Values from experiment

Er2(WO4)3 (orthorhombic, along a, 473 to 1073 K) by measurement -> linear thermal expansion coefficient -10.14 10⁻⁶/K